Experimental results

As measured, Ag is found to have a resistivity of 1.7 μΩ cm.
Fe (100 K) was studied experimentally, and its resistivity equals 1.2 μΩ cm.
Zr2Si (tetragonal) was studied experimentally, and its resistivity equals 49 μΩ cm.
As measured, Al (99.5% pure, soft, 293 K) is found to have a resistivity of 2.9 μΩ cm.